Y2W3O12 (orthorhombic, along c, 323 to 973 K) | experimental | linear thermal expansion coefficient -7.13 10⁻⁶/K
TiB2 (hexagonal, along c, 298 to 1273 K) | experimental | linear thermal expansion coefficient 8.6 10⁻⁶/K
Be (hexagonal, 293 K) | experimental | linear thermal expansion coefficient 10.6 10⁻⁶/K
Y2Ti2O7 (Fd-3m, pyrochlore, linear regression of lattice parameter, relative to 0 C, 293 to 1293 K) | experimental | linear thermal expansion coefficient 10.81 10⁻⁶/K
Ge (243 to 343 K) | experimental | linear thermal expansion coefficient 6.1 10⁻⁶/K
Mg (273 to 373 K) | experimental | linear thermal expansion coefficient 24.5 10⁻⁶/K
Al2O3(H2O)3 (α-Al2O3·3H2O, along perpendicular to (010), 298 to 373 K) | experimental | linear thermal expansion coefficient 10.9 10⁻⁶/K
NaI (Tl-doped) | experimental | linear thermal expansion coefficient 47.5 10⁻⁶/K
AgGaS2 (tetragonal, along c) | experimental | linear thermal expansion coefficient -18.7 10⁻⁶/K
Si3N4 (ceramic, hot isostatically pressed) | experimental | linear thermal expansion coefficient 3.7 10⁻⁶/K
Y (673 K) | experimental | linear thermal expansion coefficient 10.8 10⁻⁶/K
Ca(OH)2 (portlandite, along c, 298 K) | experimental | linear thermal expansion coefficient 33.4 10⁻⁶/K
Ni (fcc, commercial purity, 293 to 373 K) | experimental | linear thermal expansion coefficient 13.4 10⁻⁶/K
Al2O3 (ceramic, 99.5% purity) | experimental | linear thermal expansion coefficient 7.1 10⁻⁶/K
NaClO3 (305 K) | experimental | linear thermal expansion coefficient 41.37 10⁻⁶/K
AlP (F-43m, zincblende, approximate, 300 K) | experimental | linear thermal expansion coefficient 5 10⁻⁶/K